{"formula": "Cu2O (film, cubic, electrodeposited film, UV-visible absorption edge)", "source": "experimental", "optical gap [eV]": 2.03}
{"formula": "Zn0.94Fe0.06O (direct gap, UV-vis Tauc plot)", "source": "experimental", "optical gap [eV]": 2.86}
{"formula": "Sn4Te7Cl2 (reflection spectra)", "source": "experimental", "optical gap [eV]": 1.1}
{"formula": "CdTe0.95S0.05 (film, polycrystalline film)", "source": "experimental", "optical gap [eV]": 1.47}
{"formula": "Cu2FeSnS4 (I-42m, film, stannite, sol-gel with lactic acid stabilizer, sulfurized, UV-Vis Tauc plot)", "source": "experimental", "optical gap [eV]": 1.37}
{"formula": "In2S3 (film, β, Sn-doped, Sn:In molar ratio 0.75%, direct-gap Tauc fit, Tauc plot)", "source": "experimental", "optical gap [eV]": 2.78}
{"formula": "WSe2 (monolayer, direct)", "source": "experimental", "optical gap [eV]": 1.65}
{"formula": "SnO2 (film, direct-allowed plot, 908 nm film on quartz, UV-VIS Tauc plot)", "source": "experimental", "optical gap [eV]": 3.52}
{"formula": "Fe2O3 (R-3c, film, α, nanorod array film, rods about 70 nm diameter, UV-visible absorption)", "source": "experimental", "optical gap [eV]": 2.15}
{"formula": "PbZr0.52Ti0.48O3 (powder, perovskite, annealed at 550 °C, 2 °C/min; ZrO2 impurity; fit 3.26-3.70 eV, diffuse reflectance Tauc plot)", "source": "experimental", "optical gap [eV]": 3.28}
{"formula": "TiO2 (I41/amd, film, anatase, polycrystalline film)", "source": "experimental", "optical gap [eV]": 3.2}
{"formula": "ZnO (film, Al-doped (2% Al2O3 target), sputtered at room temperature, optical transmittance)", "source": "experimental", "optical gap [eV]": 3.04}
{"formula": "TiO1.985N0.015 (I41/amd, film, anatase, sputtered, grown at 400 C)", "source": "experimental", "optical gap [eV]": 3.16}
{"formula": "PbTe (120 K)", "source": "experimental", "optical gap [eV]": 0.21}
{"formula": "TiO2 (I41/amd, powder, anatase, Fe-doped, Fe/Ti molar ratio 0.05, UV-vis diffuse reflectance)", "source": "experimental", "optical gap [eV]": 3.04}
{"formula": "ZnO (film, 9.5e+19 carriers per cm³, no Al doping, n-type)", "source": "experimental", "optical gap [eV]": 3.4}
{"formula": "As20Sb20S60 (amorphous, film, indirect allowed Tauc fit, as-prepared, optical transmission, 298 K)", "source": "experimental", "optical gap [eV]": 1.93}
{"formula": "Pb4S3I2 (polycrystal, orthorhombic high-pressure phase, for an indirect transition)", "source": "experimental", "optical gap [eV]": 1.65}
{"formula": "FeSi2 (Cmce, film, β, indirect, epitaxial film on Si(111), optical absorption)", "source": "experimental", "optical gap [eV]": 0.74}
{"formula": "WO3 (film, monoclinic, indirect Tauc plot, porous film, diffuse reflectance Tauc plot)", "source": "experimental", "optical gap [eV]": 2.78}
{"formula": "CuCl (approximate one-photon absorption edge, 298 K)", "source": "experimental", "optical gap [eV]": 3.4}
{"formula": "In2O3 (Ia-3, film, cubic bixbyite, direct, nanocrystalline film, Tauc plot)", "source": "experimental", "optical gap [eV]": 3.69}
{"formula": "CdS (film, cubic, direct, as deposited, Tauc plot from transmittance, 300 K)", "source": "experimental", "optical gap [eV]": 2.44}
{"formula": "V2O5 (film, sol-gel, sol synthesized at 25 °C, annealed 320 °C, slightly non-stoichiometric, Tauc plot)", "source": "experimental", "optical gap [eV]": 2.69}